KSiLaO4 (at 589 nm, along c) | experimental | refractive index 1.8
SiO2 (amorphous, film, at 633 nm) | experimental | refractive index 1.5
ZrO2 (film, approximate) | experimental | refractive index 2.1
Ca3Fe2(SiO4)3 (Ia-3d, at 589 nm, andradite (garnet), pure synthetic end member) | experimental | refractive index 1.9
LaB3O6 (at 589 nm, monoclinic, middle principal value) | experimental | refractive index 1.8
Ge (Fd-3m, at 10000 nm, diamond cubic, 298 K) | experimental | refractive index 4
Ca2MgSi2O7 (at 589 nm, åkermanite, in the basal plane) | experimental | refractive index 1.6
CdTe (ceramic, at 10000 nm, 293 K) | experimental | refractive index 2.7
SiO2 (at 1000 nm, α, quartz, in the basal plane) | experimental | refractive index 1.5
NaAlSi3O8 (albite, average refractive index) | experimental | refractive index 1.5
CdS (at 600 nm, hexagonal, in the basal plane) | experimental | refractive index 2.5
SiO2 (amorphous, near infrared) | experimental | refractive index 1.4
Al2O3 (R-3c, at 589 nm, corundum, ruby, Cr-doped, in the basal plane) | experimental | refractive index 1.8
SiO2 (at 589 nm, quartz, mean over directions) | experimental | refractive index 1.5
Al(UO2)3(PO4)2(OH)3(H2O)5.5 (at 589 nm, mundite, least principal value) | experimental | refractive index 1.6
Mo (at 590 nm) | experimental | refractive index 3.6
CaAl3(PO4)2(OH)5(H2O) (at 589 nm, triclinic dimorph of crandallite, greatest principal value) | experimental | refractive index 1.6
Mn (at 187.8 nm) | experimental | refractive index 1.5
SiO2 (at 589 nm, α-quartz, in the basal plane, 293 K) | experimental | refractive index 1.5
GaSb (at 206.6 nm, 300 K) | experimental | refractive index 0.94
NiFe2O4 (Fd-3m, at 589 nm, trevorite) | experimental | refractive index 2.3
(NH4)2MnCl4(H2O)2 (at 589 nm, middle principal value) | experimental | refractive index 1.6
Na2Al12O19 (at 589 nm, hexagonal, in the basal plane) | experimental | refractive index 1.7
Ca4O(PO4)2 (at 589 nm, least principal value) | experimental | refractive index 1.6
(NPCl2)6 (triclinic, middle principal value) | experimental | refractive index 1.6
Fe4Ti3SbO13(OH) (P21/m, at 589 nm, derbylite, greatest principal value) | experimental | refractive index 2.5
Mg2(CO3)(HBO3)(H2O)5 (at 589 nm, canavesite, greatest principal value) | experimental | refractive index 1.5
CsI | experimental | refractive index 1.8
KH2PO4 (at 633 nm, tetragonal) | experimental | refractive index 1.5
Ca2Si3O7(OH)2(H2O) (at 589 nm, gyrolite, in the basal plane) | experimental | refractive index 1.5
TiO2 (I41/amd, film, at 320 nm, anatase, polycrystalline film) | experimental | refractive index 3.6
TiO2 (P42/mnm, at 589 nm, rutile, along c) | experimental | refractive index 2.9